Values from experiment

When BaO (film, 3d5/2, approximate, trace carbon impurity, for Ba) is measured, the core-level binding energy is 779.6 eV.

When Ni30Au70 (2p3/2, for Ni) is measured, the core-level binding energy is 852.2 eV.

When MoS2 (Mo 3d3/2, MoS2 filler in polyimide composite, for Mo) is measured, the core-level binding energy is 232.2 eV.

When Bi (4d5/2, for Bi) is measured, the core-level binding energy is 440.5 eV.

Researchers measured NaSCN (Na 1s, for Na) and found that its core-level binding energy is 1071.1 eV.

Researchers measured Sb (4d5/2, for Sb) and found that its core-level binding energy is 32 eV.

Researchers measured P3N5 (1s, for N) and found that its core-level binding energy is 397.8 eV.

When Cu2ZnSnS4 (film, 2p3/2, SILAR film, for Cu) is measured, the core-level binding energy is 932.02 eV.

When Bi2MoO6 (powder, Mo 3d5/2, for Mo) is measured, the core-level binding energy is 232.4 eV.

When KNO3 (2p3/2, for K) is measured, the core-level binding energy is 293.8 eV.

Researchers measured Hf (3d3/2, for Hf) and found that its core-level binding energy is 1716.4 eV.

When Cu2ZnSnS4 (film, 2p1/2, SILAR film, for Zn) is measured, the core-level binding energy is 1045 eV.

When ReO3 (O 1s, average of database entries, for O) is measured, the core-level binding energy is 531.9 eV.

When SiO2 (amorphous, film, Si 2p, native oxide about 1 nm thick on Si wafer, approximate, for Si) is measured, the core-level binding energy is 103.2 eV.

Researchers measured CoAl2O4 (2p3/2, for Co) and found that its core-level binding energy is 781.7 eV.

Researchers measured CuO (2p1/2, C1s at 285.0 eV, for Cu) and found that its core-level binding energy is 953.3 eV.

Researchers measured CuSe (2p3/2, for Cu) and found that its core-level binding energy is 932 eV.

When CuIn(Se0.5S0.5)2 (film, 3d5/2, for Se) is measured, the core-level binding energy is 53.9 eV.

When In2O3 (O 1s, average of database entries, for O) is measured, the core-level binding energy is 530.6 eV.

When TeO2 (film, 3d3/2, surface oxide on Cr-doped ZnTe film, for Te, 298 K) is measured, the core-level binding energy is 586.5 eV.

Researchers measured Cu2S (powder, Cu 2p3/2, for Cu) and found that its core-level binding energy is 932.48 eV.

When C3N4 (powder, graphitic (g-CN, heptazine-based), N 1s, sp2 ring N (C-N=C), for N) is measured, the core-level binding energy is 398.59 eV.

Researchers measured Ba(OH)2 (O 1s, average of database entries, for O) and found that its core-level binding energy is 531.2 eV.

Researchers measured Rh (Rh 3d5/2, C 1s reference 285.0 eV, for Rh) and found that its core-level binding energy is 307.2 eV.

When RuO2 (rutile, 1s, bulk component, for O) is measured, the core-level binding energy is 529.5 eV.

Researchers measured Be (K, for Be) and found that its core-level binding energy is 111 eV.

Researchers measured Ho (5s, multiplet split, for Ho) and found that its core-level binding energy is 49.3 eV.

When Ti (3p, for Ti) is measured, the core-level binding energy is 32.7 eV.

Researchers measured FeP2 (2p3/2, for P) and found that its core-level binding energy is 129.8 eV.

Researchers measured FeCO3 (film, C 1s, carbonate peak in mixed corrosion layer on steel, C-C at 284.8 eV, for C, 298 K) and found that its core-level binding energy is 289.8 eV.

When ZnTe (F-43m, film, zincblende, 3d3/2, as-deposited film, slightly Zn-rich, for Te, 298 K) is measured, the core-level binding energy is 582.9 eV.

When Si (L1 (2s), for Si) is measured, the core-level binding energy is 148.7 eV.